Reported measurements

Experiment gives CaO (Fm-3m, rock salt, Hill average of single-crystal constants, 298 K) a transverse speed of sound of 4.9 km/s.
Experiment gives B4C (ceramic, density 2.51 g/cm3) a transverse speed of sound of 8.7 km/s.
Experiment gives Al2O3 (R-3c, polycrystal, corundum, 298 K) a transverse speed of sound of 6.4 km/s.
Experiments find that CaCO3 (Pnma, aragonite) has a transverse speed of sound of 3.6 km/s.
Experiments find that Mg (hexagonal, polarised along [001], along [100], 293 K) has a transverse speed of sound of 3.1 km/s.
Experiment gives KCl (isotropic average from single-crystal constants, 500 K) a transverse speed of sound of 2.1 km/s.
Experiment gives Mg (hexagonal, along c, 293 K) a transverse speed of sound of 3.1 km/s.
Experiments find that Si (Fd-3m, diamond, fast transverse mode, along [110]) has a transverse speed of sound of 5.8 km/s.
Experiments find that Hg2Cl2 (calomel, polarised along [1-10], along [110], 293 K) has a transverse speed of sound of 0.35 km/s.
Experiments find that Sm0.6Gd0.4FeO3 (10 MHz shear wave, 298 K) has a transverse speed of sound of 4.6 km/s.
Experiment gives Cu0.7Zn0.3 a transverse speed of sound of 2.1 km/s.
Experiment gives FeAl2O4 (Fd-3m, spinel, polarised in (001) plane, along [001]) a transverse speed of sound of 5.6 km/s.